Reported measurements

[measured] KI: Schottky defect formation energy = 244 kJ/mol
[measured] NaCl (approximate): Schottky defect formation energy = 220 kJ/mol
[measured] KBr (Fm-3m, sodium chloride structure): Schottky defect formation energy = 224.6 kJ/mol